Measured properties

composition	unit cell (experimental)
ZrO2 (monoclinic)	a = 5.15 Å, b = 5.2 Å, c = 5.32 Å
Co (P63/mmc, α, hcp, 293 K)	a = 2.505 Å
IrSn1.5Se1.5 (skutterudite)	a = 8.967 Å
Cr2GaN (hexagonal)	c = 12.7 Å
GdCl3(H2O)6 (298 K)	a = 9.64 Å
KMgF3 (perovskite)	a = 3.973 Å
Cu3Pb3TeP2O14 (polycrystal, trigonal)	a = 8.13 Å, c = 5.332 Å
EuSe (fcc)	a = 6.19 Å
ErBa2Cu3O7 (orthorhombic 123)	a = 3.813 Å
Cr2GaN (hexagonal)	c = 12.77 Å
PbAs2S4 (skleroklas, true monoclinic supercell)	c = 46.1 Å
GdSi2 (I41/amd, α-ThSi2 type)	a = 4.1 Å, c = 13.61 Å
Yb6Ge2.5S14 (hexagonal)	a = 9.712 Å, c = 5.812 Å
Co4GaGe3 (P213, B20 type)	a = 4.639 Å
AgTmS2 (monoclinic AgYbS2 type)	a = 7.6 Å, b = 7.6 Å, c = 11.86 Å
LaBa1.6Ca0.4Cu3O7 (powder, La-123, perovskite-related, oxygen content 7+delta)	a = 3.893 Å, c = 11.7 Å